The conduction band of K₂EuGeSe₅ lies 1.84 eV above its valence band. K₂Na₂Sn₃S₈ exhibits an energy gap of around 2.38 eV. The energy gap of CaKFe₄As₄ is 0 eV, as it is metallic. Potassium dithioferrate (KFeS₂) is a narrow-gap material whose energy gap is approximately 0.35 eV.